[measured] U (α, along [001], 298 to 923 K): linear thermal expansion coefficient = 34.2 10⁻⁶/K
[measured] LiB3O5 (smoothed by quadratic fit in temperature, along b, 773 K): linear thermal expansion coefficient = 20.9 10⁻⁶/K
[measured] ZnS (polycrystal, hot-pressed, 200 K): linear thermal expansion coefficient = 5.26 10⁻⁶/K
[measured] Al0.2Ga0.8PO4 (low cristobalite, orthorhombic, mean below transition to cubic phase, along b): linear thermal expansion coefficient = 20.3 10⁻⁶/K
[measured] (Mg0.7Co0.1Li0.1Sc0.1)2Si2O6 (protopyroxene, mean from room temperature, along c): linear thermal expansion coefficient = 1.9 10⁻⁶/K
[measured] LiNbO3 (in the basal plane, 300 K): linear thermal expansion coefficient = 15 10⁻⁶/K
[measured] Co (at STP): linear thermal expansion coefficient = 12 10⁻⁶/K
[measured] GdVO4 (I41/amd, zircon, along c, 298 to 873 K): linear thermal expansion coefficient = 9.97 10⁻⁶/K
[measured] BN (h-BN, along a, 573 K): linear thermal expansion coefficient = -2.9 10⁻⁶/K
[measured] Nb (standard conditions): linear thermal expansion coefficient = 7.3 10⁻⁶/K
[measured] Si (Fd-3m, diamond): linear thermal expansion coefficient = 2.49 10⁻⁶/K
[measured] BeO (in the basal plane, 1298 K): linear thermal expansion coefficient = 11 10⁻⁶/K
[measured] SiO2 (polycrystal, quartz, 800 K): linear thermal expansion coefficient = 32.2 10⁻⁶/K
[measured] Sn (tetragonal, 293 K): linear thermal expansion coefficient = 23.4 10⁻⁶/K
[measured] AgGaS2 (I-42d, powder, chalcopyrite, average over axes, 667 K): linear thermal expansion coefficient = 3.59 10⁻⁶/K
[measured] SrAl0.5Nb0.5O3 (cubic perovskite, 300 K): linear thermal expansion coefficient = 8.5 10⁻⁶/K
[measured] Ca3Al2Si3O12 (Ia-3d, garnet, natural sample, 298 to 948 K): linear thermal expansion coefficient = 8.9 10⁻⁶/K
[measured] Pr0.7Sr0.3Co0.2Fe0.6Al0.2O3 (ceramic, orthorhombic perovskite, in air, oxygen content 3-delta, 373 to 973 K): linear thermal expansion coefficient = 14.5 10⁻⁶/K
[measured] Mg2SiO4 (forsterite, axis labelled X, along X, 293 to 873 K): linear thermal expansion coefficient = 13.6 10⁻⁶/K
[measured] Pt0.899Ir0.101 (83 to 273 K): linear thermal expansion coefficient = 7.74 10⁻⁶/K
[measured] BeAl2O4 (ceramic, 293 to 1273 K): linear thermal expansion coefficient = 6.4 10⁻⁶/K
[measured] Al2O3 (corundum, 99% Al2O3, 273 to 373 K): linear thermal expansion coefficient = 6.5 10⁻⁶/K
[measured] Ni (294 to 1033 K): linear thermal expansion coefficient = 16 10⁻⁶/K
[measured] Gd2Fe16.5Cr0.5 (P63/mmc, Th2Ni17 type, anomalous, near magnetic ordering, along a, 552 to 592 K): linear thermal expansion coefficient = -14.1 10⁻⁶/K